When Pb(Mg0.2267Nb0.4533Ti0.32)O3 (perovskite, 33 component, constant stress, morphotropic phase boundary composition) is measured, the static permittivity is 5500.
Researchers measured SrTiO3 (film, at 1 GHz, doped with 1 mol% W, epitaxial on LaAlO3) and found that its static permittivity is 177.
When Sr3ZnTa2O9 (ceramic, perovskite, at 7 GHz) is measured, the static permittivity is 28.
Researchers measured Pb0.988(Ti0.48Zr0.52)0.976Nb0.024O3 (ceramic, poled soft PZT, constant stress, along poling axis) and found that its static permittivity is 1700.
Researchers measured Se (trigonal) and found that its static permittivity is 8.5.
When BiFeO3 (approximate, intrinsic, at GHz, 298 K) is measured, the static permittivity is 30.
Researchers measured MgTiO3 (ceramic, microwave, about 9 GHz, approximate) and found that its static permittivity is 17.
When ZnS (film, evaporated film) is measured, the static permittivity is 8.
Researchers measured CaF2 (at 1 MHz) and found that its static permittivity is 6.8.
Researchers measured Al6Si2O13 (mullite) and found that its static permittivity is 6.2.
Researchers measured Nd2BaZn0.7Cu0.3O5 (ceramic, microwave frequency) and found that its static permittivity is 21.
Researchers measured AgCl (at 1 MHz, 293 K) and found that its static permittivity is 12.
Researchers measured BeO (ceramic, at 10 GHz, 99.5% BeO ceramic, 1073 K) and found that its static permittivity is 6.8.
Researchers measured Li2CO3 (at 166 kHz) and found that its static permittivity is 4.9.
Researchers measured NaNO3 (polycrystal, solidified from the melt) and found that its static permittivity is 5.2.
When Ba4LaSnNb3O15 (ceramic, at microwave frequencies) is measured, the static permittivity is 39.
Researchers measured BaTiO3 (orthorhombic perovskite, approximate, below 100 MHz, 213 to 268 K) and found that its static permittivity is 800.
Researchers measured La6Mg4Ta2W2O24 (ceramic, microwave frequency, sintered at 1400 C) and found that its static permittivity is 26.
When Gd2O3 (Ia-3, bixbyite) is measured, the static permittivity is 11.
When CdSe (hexagonal, along c, 298 K) is measured, the static permittivity is 10.
Researchers measured CdSe (along c, 300 K) and found that its static permittivity is 10.
Researchers measured BaAl0.4Fe11.6O19 (ceramic, M-type hexaferrite, at 1 GHz, about 96% dense, sintered with 3 wt% Bi2O3) and found that its static permittivity is 8.9.
Researchers measured LiIO3 (hexagonal, clamped, along c) and found that its static permittivity is 6.
Researchers measured HgO (red, at 100 kHz, 298 K) and found that its static permittivity is 13.